Researchers measured Co (α (hexagonal), 293 K) and found that its Young's modulus is 215 GPa. When ZrC (cubic, 293 K) is measured, the Young's modulus is 382 GPa. When C (Fd-3m, diamond, type IIa) is measured, the Young's modulus is 1050 GPa. When W (rounded value) is measured, the Young's modulus is 400 GPa. Researchers measured Cu0.951Zn0.049 (Fm-3m, α (fcc)) and found that its Young's modulus is 117 GPa. Researchers measured Ag (Fm-3m, fcc) and found that its Young's modulus is 74 GPa. Researchers measured Zr (298 K) and found that its Young's modulus is 96 GPa. When B4C (ceramic, approximate, bulk density 2.41 g/cm3) is measured, the Young's modulus is 447 GPa. Researchers measured Sn (body-centered tetragonal) and found that its Young's modulus is 50 GPa. When H2O (ice, typical value) is measured, the Young's modulus is 9.1 GPa. When SiO2 (polycrystal, agate) is measured, the Young's modulus is 98 GPa. When MoSi2 is measured, the Young's modulus is 440 GPa. When Ni (film, average for polycrystalline thin film) is measured, the Young's modulus is 200 GPa. When Si3N4 (ceramic, β, hot-pressed, MgO additive, minor oxynitride and WC inclusions) is measured, the Young's modulus is 310 GPa. When SiO2 (amorphous, fused quartz) is measured, the Young's modulus is 72 GPa. Researchers measured Mg2SiO4 (polycrystal, orthorhombic, isotropic average from single-crystal data, 293 K) and found that its Young's modulus is 201 GPa. When WC (hexagonal) is measured, the Young's modulus is 696 GPa. When Al (polycrystal, commercial EC grade wire, about 99.6% Al) is measured, the Young's modulus is 69 GPa. Researchers measured Pt0.823Ru0.177 (polycrystal, annealed, nominal 10 wt% Ru) and found that its Young's modulus is 217 GPa. When Si3N4 (ceramic, hot-pressed, under 1% porosity, typical average value, 298 K) is measured, the Young's modulus is 304 GPa. Researchers measured WC (hexagonal) and found that its Young's modulus is 720 GPa. When Al (along [100]) is measured, the Young's modulus is 63 GPa. When Fe (polycrystal, polycrystalline average) is measured, the Young's modulus is 210 GPa. Researchers measured SiO2 (polycrystal, α-quartz, quasi-isotropic average) and found that its Young's modulus is 95 GPa. When ThO2 is measured, the Young's modulus is 241 GPa. Researchers measured BN (ceramic, hexagonal, hot-pressed, 97% BN, parallel to molding pressure, 973 K) and found that its Young's modulus is 11 GPa. When Al2O3 (ceramic) is measured, the Young's modulus is 372 GPa. Researchers measured Cu (polycrystal, commercial purity, as-supplied) and found that its Young's modulus is 131 GPa. Researchers measured Ti (commercially pure, approximate) and found that its Young's modulus is 116 GPa. When BeO (ceramic, typical value) is measured, the Young's modulus is 360 GPa. When C (monolayer, graphene, approximate value, in the basal plane) is measured, the Young's modulus is 1000 GPa. When Fe (maximum over crystal directions, 298 K) is measured, the Young's modulus is 273 GPa.